Laboratory data

Researchers measured C (Fd-3m, diamond) and found that its Vickers hardness is 120 GPa.
Researchers measured Fe80P13C7 (amorphous) and found that its Vickers hardness is 7.448 GPa.
Researchers measured Lu2O3 (ceramic) and found that its Vickers hardness is 12.5 GPa.
When Cu9Al4 (polycrystal, γ, 49 N load) is measured, the Vickers hardness is 5.21 GPa.
Researchers measured SiC (ceramic) and found that its Vickers hardness is 25 GPa.
When InAs (polycrystal, 50 g load) is measured, the Vickers hardness is 3.5 GPa.
Researchers measured MgF2 (298 K) and found that its Vickers hardness is 6 GPa.
Researchers measured TiB2 (5 N load) and found that its Vickers hardness is 20.8 GPa.
When Zr2PbC (polycrystal) is measured, the Vickers hardness is 3.2 GPa.
When Ge is measured, the Vickers hardness is 8 GPa.
When Ni (Fm-3m, fcc) is measured, the Vickers hardness is 0.638 GPa.
When Al2O3 (R-3c, ceramic, α (corundum), high-density, 99.99 wt% purity) is measured, the Vickers hardness is 19.3 GPa.
When Zr (P63/mmc, hcp, Meyer hardness, 1.08 HV) is measured, the Vickers hardness is 1.156 GPa.
When Al6Si2O13 (mullite) is measured, the Vickers hardness is 11 GPa.
When TiO2 (P42/mnm, rutile) is measured, the Vickers hardness is 8.8 GPa.
Researchers measured Cr (bcc) and found that its Vickers hardness is 1.06 GPa.